By experiment, one obtains for Cu (along [111], 298 K) a Young's modulus of 190 GPa.